compound	isomer shift (measured) [mm/s]
Te(OH)6 (monoclinic, vs 125I/Cu source, for Te, 80 K)	-1.1
FeS2 (Pa-3, polycrystal, pyrite, relative to alpha-Fe at room temperature; natural mineral, for Fe)	0.31
Fe2Mo6S8 (relative to Fe metal, for Fe, 90 K)	0.81
Y2FeNbO7 (powder, distorted pyrochlore, relative to alpha-Fe; outer doublet, one of three Fe sites, for Fe, 298 K)	0.25
KOsO3N (69.6 keV line of 189Os, relative to 189Ir metal source, for Os)	-0.15
WC (against W metal at 10 K, 100.1 keV transition, for W, 10 K)	0.01
BaRuO4(H2O) (relative to Ru metal, for Ru)	0.38
SnO2 (relative to alpha-Sn, for Sn)	-2.2
Fe2O3 (α, 57Fe, relative to α-Fe, for Fe)	0.36
Fe0.93O (wüstite, rock-salt type, relative to Fe metal; Fe2+ site B, fit with two Fe2+ doublets and Fe3+ singlet, for Fe, 297 K)	0.86
SnO2 (P42/mnm, rutile, relative to CaSnO3 at 300 K, for Sn, 298 K)	0.004
FeBr2 (relative to iron metal, for Fe, 4.2 K)	1.1
Sr0.95Ca0.05Fe0.5Co0.5O2.67 (cubic perovskite, against alpha-Fe, doublet A of three-doublet fit, for Fe, 298 K)	0.22
Fe3(PO4)2(H2O)8 (vivianite, vs room-temperature alpha-Fe; Fe3+ at M2; third natural sample, partly oxidised, for Fe, 298 K)	0.37